Measured properties

- K3CoF6 (high-spin Co(III), for Co): effective paramagnetic moment (experimental) 5.8 μB
- Ce2S3 (γ, for Ce): effective paramagnetic moment (experimental) 2.64 μB
- CoSO4(H2O)7 (for Co): effective paramagnetic moment (experimental) 4.85 μB
- (NH4)2MnF5 (for Mn): effective paramagnetic moment (experimental) 4 μB
- KCoCo(CN)6 (from susceptibility at one temperature, for Co, 293 K): effective paramagnetic moment (experimental) 5.3 μB
- PrBa2Cu3O7 (orthorhombic 1-2-3, for Pr): effective paramagnetic moment (experimental) 2.67 μB
- VBr2(H2O)4 (for V, 196 K): effective paramagnetic moment (experimental) 3.85 μB
- Fe2(SO4)3 (monoclinic, approximate, fit above 60 K, for Fe): effective paramagnetic moment (experimental) 5.9 μB
- CrF3 (R-3c, for Cr): effective paramagnetic moment (experimental) 3.85 μB
- MgCr2O4 (for Cr): effective paramagnetic moment (experimental) 3.84 μB
- PrRh2Ge2 (for Pr): effective paramagnetic moment (experimental) 3.9 μB
- HoAlO3 (powder, Curie-Weiss fit, for Ho, 350 to 650 K): effective paramagnetic moment (experimental) 11.26 μB
- Np3As4 (for Np): effective paramagnetic moment (experimental) 1.64 μB
- FeSiF6(H2O)6 (principal moment perpendicular to axis, approximate, maximum versus temperature, for Fe, in the basal plane, 20 K): effective paramagnetic moment (experimental) 5.8 μB
- EuS (for Eu, 16 to 300 K): effective paramagnetic moment (experimental) 8.05 μB
- MnSnO3 (R-3c, powder, corundum, high-pressure phase, fit above 50 K, for Mn): effective paramagnetic moment (experimental) 5.75 μB